According to lab measurements, CaMgSi2O6 (diopside, 18O tracer, natural crystal, NNO buffer, for O, along c, 1377 to 1524 K) has an activation energy of diffusion of 457 kJ/mol.